formula, source, density [g/cm³]
LaB4 (tetragonal), measured, 5.4
"Fe(SO4)(OH)(H2O)2 (P21/m, butlerite)", measured, 2.55
"Tl4PbSe3 (tetragonal, calculated from lattice parameters)", measured, 9.067
"Pb5Sb4S11 (β, orthorhombic)", measured, 6.21
"Fe2Al8.67O6(OH)2(SiO4)4 (C2/m, staurolite)", measured, 3.79
NiFe2O4 (spinel), measured, 5.24
Bi2(SO4)3 (293 K), measured, 5.1
"C (Fd-3m, film, diamond, CVD polycrystalline film)", measured, 3.5